PtFe is a metal, with no energy gap.

Au0.5Pt0.5 is metallic, so its energy gap is 0 eV.